By experiment, one obtains for HfO2 (film, from slope of linear fit, gate stack on Ge/Si/SiOx) a static permittivity of 19.5. Measurements on LiCl yield a static permittivity of 11.95. By experiment, one obtains for PbZr0.51Ti0.49O3 (ceramic, tetragonal perovskite, hot-pressed at 1200 C, 1700 psi, 2 h; density 7.63 g/cm3, 298 K) a static permittivity of 889. By experiment, one obtains for Be2SiO4 a static permittivity of 6.22. By experiment, one obtains for Ba3MgTa2O9 (ceramic, perovskite, microwave frequency) a static permittivity of 24. Measurements on LiNbO3 (clamped (constant strain), along a) yield a static permittivity of 44. By experiment, one obtains for BaTiO3 (film, coevaporated film, 18% loss) a static permittivity of 130. Measurements on LiNbO3 (constant stress, in the basal plane) yield a static permittivity of 85.2. Measurements on KNO3 (at 200 kHz, 293 K) yield a static permittivity of 4.37. By experiment, one obtains for KH2PO4 (unclamped, along c) a static permittivity of 20.8. By experiment, one obtains for Si3N4 (amorphous, film) a static permittivity of 9. By experiment, one obtains for BN (F-43m, cubic) a static permittivity of 6.5.